The band gap is 6.0 eV for Sc2O3, 3.65 eV for Li2Nd2Ti3O10, 0.65 eV for VO2 and 2.0 eV for VOCl.